Values from experiment

Researchers measured NiFe2O4 (bulk sample, 290 K) and found that its magnetic anisotropy constant is -0.0067 MJ/m³. When CoFe2O4 is measured, the magnetic anisotropy constant is 0.5 MJ/m³. Researchers measured Y3Fe5O12 (Ia-3d, garnet, 300 K) and found that its magnetic anisotropy constant is -0.00067 MJ/m³. Researchers measured Ba3Co2Fe24O41 (P63/mmc, Z-type hexaferrite) and found that its magnetic anisotropy constant is -0.18 MJ/m³. Researchers measured Fe0.3Ni0.7 (573 K) and found that its magnetic anisotropy constant is 0 MJ/m³. Researchers measured Y3Fe4.95Si0.05O12 (garnet, 293 K) and found that its magnetic anisotropy constant is -0.000217 MJ/m³. When SrFe12O19 (P63/mmc, magnetoplumbite (M-type), 298 K) is measured, the magnetic anisotropy constant is 0.36 MJ/m³. Researchers measured Y3Fe5O12 (garnet, 80 K) and found that its magnetic anisotropy constant is -0.0022 MJ/m³. When Ni50.3Mn28.5Ga21.2 (14M martensite, K_a of two constants, orthorhombic) is measured, the magnetic anisotropy constant is 0.178 MJ/m³. Researchers measured Ni (K1, 298 K) and found that its magnetic anisotropy constant is -0.0057 MJ/m³. When FePd (P4/mmm, film, L1_0, perpendicular anisotropy, on SrTiO3, annealed at 500 C) is measured, the magnetic anisotropy constant is 1.4 MJ/m³. When Tb3Fe5O12 (Ia-3d, garnet, K1, 300 K) is measured, the magnetic anisotropy constant is -0.00082 MJ/m³. Researchers measured CoFe2O4 (K1, 293 K) and found that its magnetic anisotropy constant is 0.27 MJ/m³. Researchers measured CuFe2O4 (cubic ferrite, 293 K) and found that its magnetic anisotropy constant is -0.006 MJ/m³. When Y2Co17 (hexagonal, uniaxial KU1, 298 K) is measured, the magnetic anisotropy constant is -0.29 MJ/m³. When CoPt (P4/mmm, L1_0, uniaxial Ku, 300 K) is measured, the magnetic anisotropy constant is 4.9 MJ/m³. Researchers measured Y2Fe14B (P42/mnm, 300 K) and found that its magnetic anisotropy constant is 0.99 MJ/m³. Researchers measured Mn0.40Ni0.20Fe2.40O4 (K1, 290 K) and found that its magnetic anisotropy constant is -0.0039 MJ/m³. Researchers measured Co0.0371Mn0.722Fe2.234O4 (200 K) and found that its magnetic anisotropy constant is 0.03288 MJ/m³. Researchers measured Co0.2Ni0.8 (K1; composition in %, 293 K) and found that its magnetic anisotropy constant is -0.0004 MJ/m³. Researchers measured Fe0.10Co0.10Ni0.80 (Fm-3m, fcc, K1; alloy percentages not stated as at.% or wt.%, 789 K) and found that its magnetic anisotropy constant is -0.00032 MJ/m³. Researchers measured FePd (L1_0, 298 K) and found that its magnetic anisotropy constant is 1.8 MJ/m³. Researchers measured Fe0.3Ni0.7 (K1, 473 K) and found that its magnetic anisotropy constant is 0.0002 MJ/m³. When Sm2Fe17N3 (R-3m, Th2Zn17 type, easy c axis) is measured, the magnetic anisotropy constant is 8.4 MJ/m³.